By experiment, one obtains for Cu2O (yellow series) a band gap of 2.2 eV. Measurements on AlN (P63mc, wurtzite, direct, 300 K) yield a band gap of 6.1 eV. Measurements on CdTe (F-43m, zincblende, direct, 298 K) yield a band gap of 1.5 eV. By experiment, one obtains for KGd(WO4)2 (C2/c) a band gap of 4.3 eV.